When K2Te is measured, the cohesive energy is 2.52 eV per atom.

When Tl2S is measured, the cohesive energy is 2.52 eV per atom.

Researchers measured SiS2 and found that its cohesive energy is 4.21 eV per atom.

When CaO (cubic, 0 K) is measured, the cohesive energy is 5.5045 eV per atom.

Researchers measured La2O3 and found that its cohesive energy is 7.04 eV per atom.

When TiO2 (I41/amd, anatase, 0 K) is measured, the cohesive energy is 6.5625 eV per atom.

Researchers measured Cd (0 K) and found that its cohesive energy is 1.16 eV per atom.

Researchers measured Al (sublimation energy) and found that its cohesive energy is 3.39 eV per atom.

When Na2O is measured, the cohesive energy is 3.03 eV per atom.

Researchers measured Ta (Im-3m, bcc) and found that its cohesive energy is 8.1 eV per atom.

Researchers measured W2C (hexagonal, atomization energy from thermochemical data at 298 K, 298 K) and found that its cohesive energy is 8.44 eV per atom.

Researchers measured W (Im-3m, bcc) and found that its cohesive energy is 8.9 eV per atom.

Researchers measured CdS and found that its cohesive energy is 2.85 eV per atom.

Researchers measured LiBr (Fm-3m, NaCl type) and found that its cohesive energy is 3.23 eV per atom.

When I (atomisation enthalpy at 298 K, from the element's standard state, 298 K) is measured, the cohesive energy is 1.114 eV per atom.

Researchers measured Y (hexagonal) and found that its cohesive energy is 4.38 eV per atom.